## ZnS (200 K)
Experimental results
linear thermal expansion coefficient: 5.1 10⁻⁶/K

## HfB2 (ceramic, mean up to the given temperature)
Experimental results
linear thermal expansion coefficient: 5.5 10⁻⁶/K

## InSb (220 K)
Experimental results
linear thermal expansion coefficient: 4.58 10⁻⁶/K

## Cu
Experimental results
linear thermal expansion coefficient: 15.5 10⁻⁶/K